Measured properties

Task: give the experimental result for TiBe1.9Cu0.1 (fit between 35 and 120 K).
Answer: Curie-Weiss temperature -2.5 K

Q: What Curie-Weiss temperature has been measured for Pr2Ir2O7 (Fd-3m, pyrochlore, approximate value, antiferromagnetic)?
A: -20 K.

Q: What Curie-Weiss temperature has been measured for Gd6Mn23?
A: -90 K.

Q: What Curie-Weiss temperature has been measured for SmBa2Cu3O7 (oxygen deficiency delta unspecified; Curie-Weiss fit)?
A: 4.98 K.

Task: give the experimental result for NpN (fit with temperature-independent term).
Answer: Curie-Weiss temperature 82 K

Q: What Curie-Weiss temperature has been measured for NpRh3 (Pm-3m, polycrystal, AuCu3 type, Curie-Weiss fit, 125-300 K)?
A: -483 K.

Q: What Curie-Weiss temperature has been measured for Ho0.95Y0.05Rh2Si2 (Curie-Weiss fit above 50 K, along c)?
A: 18.5 K.

Task: give the experimental result for K3MoCl6 (powder, Curie-Weiss fit 15-300 K, about 98% pure).
Answer: Curie-Weiss temperature -5 K

Q: What Curie-Weiss temperature has been measured for PrIr4P9Ge3 (Im-3, filled skutterudite)?
A: -0.19 K.

Q: What Curie-Weiss temperature has been measured for CeCd2 (CeCd2 type)?
A: -56 K.

Task: give the experimental result for MgMn2O4.
Answer: Curie-Weiss temperature -450 K

Q: What Curie-Weiss temperature has been measured for UPd2(Al0.9Ga0.1)3 (high-temperature Curie-Weiss fit, in the basal plane)?
A: -40 K.